MnO (Fm-3m, rocksalt, above Neel temperature + 20 K) | experimental | elastic constant C44 68 GPa
Sm3Ga5O12 (Ia-3d, garnet, 293 K) | experimental | elastic constant C44 86.04 GPa
RbH2AsO4 | experimental | elastic constant C44 10.4 GPa
AgI (β, constant electric field, 298 K) | experimental | elastic constant C44 3.73 GPa